## Cu (at 10000 nm)
Measured results
reflectance: 98.4 %

## Cu (at 546 nm, polished section of native copper, in air)
Measured results
reflectance: 60.6 %

## Ag3Mn2Pb4Sb7As4S24 (P21/c, at 652.3 nm, oyonite, Rmin, polarized, in air)
Measured results
reflectance: 29.8 %

## Ni (at 600 nm, polished surface)
Measured results
reflectance: 65 %

## Ni (at 5000 nm, polished surface)
Measured results
reflectance: 94 %

## Te (orange light, polished section)
Measured results
reflectance: 63 %

## GeO2 (P42/mnm, at 589 nm, argutite (rutile type))
Measured results
reflectance: 10.93 %

## Ir (at 650 nm, specular)
Measured results
reflectance: 75 %